Reported measurements

BaSnO3 | experimental | melting point 1855 °C